Measured properties

CdS (with Pd, 300 K) | measured | Schottky barrier for electrons 0.62 eV
SiC (6H, n-type, C face, with Ag, 300 K) | measured | Schottky barrier for electrons 1.21 eV